NiCoFe (fcc) | experimental | shear modulus 62 GPa